Reported measurements

InSb (3e+13 carriers per cm³, n-type, 77 K) by measurement -> electron mobility 460000 cm²/(V s)
PbI2 (hexagonal, 300 K) by measurement -> electron mobility 8 cm²/(V s)
MoS2 (layered dichalcogenide, approximate, in the basal plane) by measurement -> electron mobility 200 cm²/(V s)
Si (bulk, approximate value) by measurement -> electron mobility 1400 cm²/(V s)
Te (hexagonal) by measurement -> electron mobility 1300 cm²/(V s)
Si (typical values, 300 K) by measurement -> electron mobility 1500 cm²/(V s)
C (Fd-3m, film, 1e+16 carriers per cm³, diamond, n-type, deuterated B-doped homoepitaxial layer, annealed 520 C, Hall, 300 K) by measurement -> electron mobility 430 cm²/(V s)
GaAs (film, 1.6e+14 carriers per cm³, undoped n-type vapour-grown epitaxial layer, Hall, 300 K) by measurement -> electron mobility 8000 cm²/(V s)